Take the band gap of CuBiS2 to be about 1.65 eV. Cu2BaGeS4 is a semiconductor whose band gap is 2.49 eV. What is the band gap of NbS3 (P21/m)? It is 0.38 eV. What is the band gap of La3Ge2S8I? It is 3.1 eV.